Laboratory data

composition & method & formation enthalpy [kJ/mol] \\
\hline
NaNO2 (298 K) & experiment & -358 \\
XeF6 (solid) & experiment & -361 \\
ZrO2 (298 K) & experiment & -1101.3 \\
Th3N4 (298 K) & experiment & -1298 \\
ZrN & experiment & -355.6 \\
CdHg (β, from liquid Hg, 298 K) & experiment & -8.7 \\
Ti0.45Al0.55 (from fcc Al and alpha-Ti) & experiment & -37.4 \\
Pb(SCN)2 & experiment & 115.06 \\
K2SeO3 (298 K) & experiment & -982 \\
KIO4 (298 K) & experiment & -460.6 \\
Fe2SiO4 (fayalite, 298.15 K) & experiment & -1481.6 \\
FeS2 (298 K) & experiment & -171.7 \\
NbF5 (298 K) & experiment & -1813.8 \\
PdS & experiment & -75 \\
Al(NO3)3(H2O)9 (298.15 K) & experiment & -3757 \\
RuAl (Pm-3m, B2) & experiment & -120 \\